Researchers measured Co (at 633 nm, along c) and found that its refractive index is 2.26.

When Pb(UO2)2(PO4)2(H2O)4 (at 589 nm, przhevalskite, least principal value) is measured, the refractive index is 1.739.

When AlAs (F-43m, at 573 nm, zincblende) is measured, the refractive index is 3.178.

When Al2O3 (R-3c, at 589 nm, corundum, single value for birefringent crystal) is measured, the refractive index is 1.76.

When MgSO4(H2O)6 (at 589 nm, hexahydrite, least principal value) is measured, the refractive index is 1.438.

Researchers measured PbFCl (P4/nmm, at 589.3 nm, matlockite, in the basal plane) and found that its refractive index is 2.145.

When PbMoO4 (scheelite, 298 K) is measured, the refractive index is 2.26.

Researchers measured Fe3(AsO4)2(H2O)8 (at 589 nm, parasymplesite, middle principal value) and found that its refractive index is 1.66.